Experimental results

- Ca10(PO4)6(OH)2 (hydroxyapatite, at 100 kHz, lossy (imaginary part 8.2), 400 K): static permittivity (lab-measured) 20.4
- ZnSe (300 K): static permittivity (lab-measured) 8.99
- Ca(Y0.5Nb0.5)O3 (Pnma, ceramic, orthorhombic Pbnm, at microwave frequencies): static permittivity (lab-measured) 31
- Al2O3 (ceramic, 99.5% purity): static permittivity (lab-measured) 9.7
- PbTiO3 (film): static permittivity (lab-measured) 150
- SiO2 (quartz, along c): static permittivity (lab-measured) 4.634
- Sm(Co0.5Ti0.5)O3 (ceramic, orthorhombic perovskite, at microwave frequency): static permittivity (lab-measured) 26
- Al2O3 (ceramic, 99.9% pure, sintered, at 10 GHz, 1073 K): static permittivity (lab-measured) 10.7